Laboratory data

By experiment, one obtains for MgS (extrapolated to infinite wavelength) a refractive index of 2.084.